Reported measurements

formula, source, Curie temperature [K]
FeF2 (amorphous), measured, 21
"YCo10V2 (I4/mmm, ThMn12 type)", measured, 611
"Fe3O4 (Fd-3m, inverse spinel)", measured, 839
"La0.7Sr0.3Mn0.96Fe0.04O3 (polycrystal, nanocrystalline grains)", measured, 323.84
YFe0.8Mn1.2, measured, 110
CoFe2O4, measured, 793
Fe90Zr10 (amorphous), measured, 238
Au80V17Fe3, measured, 57
"MnAs (P63/mmc, NiAs structure)", measured, 310
Sr2CrOsO6 (double perovskite), measured, 725
"CaCu3Fe4O12 (perovskite, ferrimagnetic)", measured, 210
"ErRh4B4 (lower transition, reentrant superconducting to ferromagnetic)", measured, 1